Q: What Debye temperature has been measured for Ti2O3?
A: 674 K.

Q: What Debye temperature has been measured for Ni (low-temperature limit where available, calorimetric)?
A: 440 K.